Q: What melting point has been measured for K2PbCl4 (incongruent)?
A: 493 °C.

Q: What melting point has been measured for Rb3Sc2Br9 (congruent)?
A: 640 °C.

Task: give the experimental result for USi2 (α (θ), tetragonal).
Answer: melting point 1700 °C

Q: What melting point has been measured for UPt3 (congruent)?
A: 1700 °C.